Q: What cohesive energy has been measured for Au (corrected to 0 K, 0 K)?
A: 83 kcal/mol.

Q: What cohesive energy has been measured for Ti (enthalpy of formation of gaseous atoms at 298 K, 298 K)?
A: 112 kcal/mol.